Measurements on TlBr0.457I0.543 (at 577 nm, 298 K) yield a refractive index of 2.6276.
By experiment, one obtains for MgSO4(H2O)3 (Pbca, at 589 nm, middle principal value) a refractive index of 1.497.
By experiment, one obtains for Ca3Al2(SiO4)3 (Ia-3d, at 589 nm, grossular) a refractive index of 1.743.
Measurements on NH4I (long-wavelength limit, n infinity) yield a refractive index of 1.633.